Reported measurements

formula	unit cell (measured)
Rb2TiBr6 (Fm-3m, powder, K2PtCl6 type)	a = 10.46 Å
Pd2Sr (Fd-3m, C15 Cu2Mg type)	a = 7.826 Å
Li2AuTl (fcc, 16 atoms per cell, sample contained a second phase)	a = 6.549 Å
BaCaZrGeO6 (perovskite, pseudocubic cell, tetragonal)	a = 4.172 Å
BaF2 (Fm-3m, powder, CaF2 type, 300 K)	a = 6.194 Å
NbS2I (triclinic)	a = 7.032 Å, b = 24.892 Å, c = 6.818 Å
Ba2SnSe3F2 (orthorhombic)	a = 6.384 Å, b = 19.758 Å, c = 6.449 Å
ZrS2 (hexagonal)	a = 3.687 Å, c = 5.862 Å
Zn2SnO4 (Fd-3m, powder, cubic spinel, inversion parameter 0.81)	a = 8.672 Å
CaFe4O7	a = 10.41 Å, b = 6.01 Å, c = 31.65 Å
Ti0.85Tc0.15 (Im-3m, bcc (β), as-cast)	a = 3.221 Å
Cu (film, in cold-sprayed Cu-Zn coating, 270 C air)	a = 3.619 Å
NaCeS2 (Fm-3m, NaCl type)	a = 5.832 Å
CaSO4 (P6222, γ (soluble anhydrite))	a = 6.99 Å, c = 6.34 Å
Ca9NiO(PO4)6 (H5_7 type)	a = 9.43 Å, c = 6.89 Å
Pb2Bi2S5 (cosalite, axis setting with short axis along b)	a = 23.84 Å, b = 4.048 Å, c = 19.044 Å
FeGe(OH)6 (P42/n, stottite)	a = 7.594 Å, c = 7.488 Å
Th(WO4)2 (orthorhombic)	a = 9.68 Å, b = 10.4 Å, c = 14.61 Å
MgAl2O4 (Fd-3m, spinel)	a = 8.085 Å
CoSi2 (300 K)	a = 5.365 Å
Rb2PbO3 (Pmcn setting)	a = 10.8 Å, b = 7.49 Å, c = 5.98 Å
Cs2SO4 (β)	a = 8.239 Å, b = 6.258 Å, c = 10.944 Å
Fe3Al4(PO4)4(OH)6(H2O)2 (gormanite)	a = 11.77 Å, b = 5.11 Å, c = 13.57 Å
W2C (L'3)	a = 2.99 Å, c = 4.71 Å